Laboratory data

- PbS (300 K): unit cell (measured) a = 5.93 Å
- ZnS (β, cubic): unit cell (measured) a = 5.41 Å